Measured properties

## CsAlSi2O6 (pollucite)
Experimental results
unit cell: a = 13.7 Å

## AuMn (Pm-3m, β, CsCl type)
Experimental results
unit cell: a = 3.255 Å

## Al13Co4 (O-Al13Co4 (orthorhombic))
Experimental results
unit cell: a = 8.158 Å, b = 12.347 Å, c = 14.452 Å

## KYS2 (R-3m, α-NaFeO2 type)
Experimental results
unit cell: a = 4.022 Å